Fe6.2Mg0.8Si8O22(OH)2 (amphibole, relative to Fe; octahedral Fe2+, area fraction 0.69, for Fe, 298 K) | experimental | isomer shift 1.16 mm/s
FeN0.099 (austenite (fcc), vs α-Fe at RT; Fe with no N neighbour; random-structure fit, for Fe) | experimental | isomer shift 0.01 mm/s
Ni0.8Fe0.2 (fcc, relative to 57Co in Rh source at 4.2 K, for Fe, 4.2 K) | experimental | isomer shift -0.101 mm/s
Eu(ClO4)3 (against Eu2O3, for Eu, 298 K) | experimental | isomer shift -0.81 mm/s
CsI (relative to ZnTe, 129I centre shift, for I) | experimental | isomer shift -0.37 mm/s
Li3Fe(CN)6(H2O)4 (against sodium nitroprusside, for Fe) | experimental | isomer shift 0.15 mm/s
SnCl4 (relative to SnO2, for Sn, 77 K) | experimental | isomer shift 0.82 mm/s
TeCl2 (relative to I-125 in Cu source, for Te) | experimental | isomer shift 0.48 mm/s